Reported measurements

formula, source, highest zone-centre phonon [cm⁻¹]
"CdGa2Se4 (I-4, B (LO) mode)", measured, 279
"KNbO3 (cubic, LO3 mode, 710 K)", measured, 826
"Ca3Fe2(SiO4)3 (andradite, highest Raman-active band)", measured, 995
"NaNO2 (Imm2, ferroelectric, nu1 internal mode, A1; only TO frequencies listed, 298 K)", measured, 1320
"GaN (P63mc, wurtzite, E1 LO)", measured, 743
"AgGaS2 (I-42d, chalcopyrite, LO, B2 mode)", measured, 400
"CdGeP2 (I-42d, LO, Γ5 symmetry, 298 K)", measured, 400
"RbMnF3 (Pm-3m, cubic perovskite, LO mode, 300 K)", measured, 452
"GeTe (rhombohedral, A1 mode)", measured, 140
"K6C60 (film, highest Raman-active mode)", measured, 1480
"Fe2.6Ti0.4O4 (titanomagnetite, A1g Raman mode, Lorentzian fit)", measured, 659
"TiS3 (Ag mode, 298 K)", measured, 562